Reported measurements

As measured, Ga (oC8) is found to have a unit cell of a = 4.52 Å, b = 7.66 Å, c = 4.53 Å.
Nb3Rh (Pm-3n, A15) was studied experimentally, and its unit cell equals a = 5.12 Å.
CuInGeSe4 (tetragonal) was studied experimentally, and its unit cell equals c = 11.17 Å.
NdPt3 (Pm-3m, ordered Cu3Au type) was studied experimentally, and its unit cell equals a = 4.06 Å.
As measured, TlNiF3 (Pm-3m, cubic perovskite, metastable high-pressure phase) is found to have a unit cell of a = 4.11 Å.
MnUO4 was studied experimentally, and its unit cell equals a = 6.65 Å, b = 6.98 Å, c = 6.75 Å.
PbHo2S4 (orthorhombic, CaFe2O4 type) was studied experimentally, and its unit cell equals a = 11.89 Å, b = 14.25 Å, c = 4.01 Å.
KCrF3 (tetragonal perovskite type) was studied experimentally, and its unit cell equals a = 4.27 Å, c = 4.02 Å.
LiNbO3 (film, strained film on c-plane sapphire, grown at 640 C, 298 K) was studied experimentally, and its unit cell equals c = 13.81 Å.
LaNiMg2 (MgCuAl2 type) was studied experimentally, and its unit cell equals a = 4.22 Å.
As measured, In0.5Te0.5 (Pm-3m, simple cubic, metastable phase) is found to have a unit cell of a = 3.07 Å.
SiF4 (cubic) was studied experimentally, and its unit cell equals a = 5.42 Å.
As measured, MoSe2 (drysdallite) is found to have a unit cell of a = 3.29 Å, c = 12.93 Å.
Pb3Eu(PO4)3 (I-43d, powder, eulytite) was studied experimentally, and its unit cell equals a = 10.3 Å.
Mg3Si4O10(OH)2 (talc) was studied experimentally, and its unit cell equals a = 5.29 Å, b = 9.1 Å, c = 18.81 Å.
As measured, NaBi (P4/mmm, AuCu type) is found to have a unit cell of a = 4.89 Å, c = 4.8 Å.
As measured, LiAlSiO4 (hexagonal, a = 5.27 Å cell) is found to have a unit cell of a = 5.27 Å, c = 11.25 Å.
As measured, TiAl (P4/mmm, L1_0) is found to have a unit cell of a = 4 Å, c = 4.08 Å.
As measured, Y(NH2BH3)3 (monoclinic) is found to have a unit cell of a = 13.19 Å, b = 7.82 Å, c = 14.87 Å.
As measured, Fe0.78Ni0.19Co0.03Sb1.71As0.26Te0.03 (seinäjokite) is found to have a unit cell of a = 3.19 Å, b = 5.81 Å, c = 6.49 Å.
AgLa3SiS7 (hexagonal) was studied experimentally, and its unit cell equals a = 10.42 Å.
As measured, O2 (α, below 23.9 K) is found to have a unit cell of a = 5.4 Å, b = 3.43 Å, c = 5.09 Å.
As measured, Li2CO3 (zabuyelite) is found to have a unit cell of a = 8.36 Å.
Na0.396K0.005Mg0.537Ca0.550Fe0.072Cr0.022Ti0.007Mn0.001Al0.433Si1.971O6 (omphacite, hydrous, ~710 ppm water, 298 K) was studied experimentally, and its unit cell equals a = 9.6 Å, b = 8.77 Å, c = 5.25 Å.